Measurements on CuInS2 (I-42d, roquesite) yield a hole mass of 1.3 m_e.

By experiment, one obtains for GaP (parallel to [111], heavy holes) a hole mass of 0.67 m_e.

By experiment, one obtains for InSb (along [100], 4.2 K) a hole mass of 0.35 m_e.

Measurements on ZnSe yield a hole mass of 0.6 m_e.

By experiment, one obtains for ZnSe (average weighted mass) a hole mass of 0.57 m_e.

By experiment, one obtains for PbTe (Fm-3m, rock salt, longitudinal, 77 K) a hole mass of 0.22 m_e.

By experiment, one obtains for Ge (heavy holes) a hole mass of 0.35 m_e.

Measurements on Bi2Te3 (band curvature mass, longitudinal) yield a hole mass of 0.207 m_e.

By experiment, one obtains for ZnO (P63mc, wurtzite, A and B valence bands, along c) a hole mass of 0.59 m_e.

By experiment, one obtains for AlSb (F-43m, zincblende, 300 K) a hole mass of 0.4 m_e.

Measurements on GaSb (band curvature, light holes, 298 K) yield a hole mass of 0.06 m_e.

Measurements on Cu2S (7.4e+19 carriers per cm³, 300 K) yield a hole mass of 0.58 m_e.

Measurements on PbSe (band curvature mass, one valley, transverse, 298 K) yield a hole mass of 0.047 m_e.

Measurements on CdSe (P63mc, wurtzite, A valence band, along c) yield a hole mass of 1.1 m_e.

By experiment, one obtains for Si (averaged value) a hole mass of 0.56 m_e.

Measurements on GaAs (averaged value) yield a hole mass of 0.5 m_e.